| compound | optical gap [eV], experimental |
|---|---|
| Ca2Gd0.98Eu0.02SbO6 (P21/c, powder, monoclinic double perovskite, 2 mol% Eu-doped, diffuse reflectance) | 4.8 |
| Si (n-type wafer with thermal oxide film, photoacoustic spectroscopy, 298 K) | 1.11 |
| BiOBr0.8I0.2 (powder, tetragonal, indirect, nanosheets about 15 nm thick, UV-Vis diffuse reflectance, 298 K) | 2.23 |
| SnS2 (n-type, chlorine vapor transport grown) | 2.22 |
| MoSe2 (film, sputtered film) | 1.06 |
| Cu2O (optical absorption spectrum) | 2.05 |
| As40Se45Sb15 (amorphous, film, as-prepared, indirect Tauc, Tauc plot, 298 K) | 1.49 |
| TlCl (approximate one-photon absorption edge) | 3.5 |
| CdS (film, direct, air annealed, chemical bath pH 8.3, optical transmission) | 2.36 |
| LiNbO3 (optical absorption) | 3.8 |
| Ge2Se3 (amorphous) | 1.8 |
| Si (amorphous, film, hydrogenated, plasma CVD film) | 1.73 |